Measured properties

compound	static permittivity (experimental)
Ba4Nd6.533Bi2.8Ti18O54 (ceramic, at microwave frequencies)	114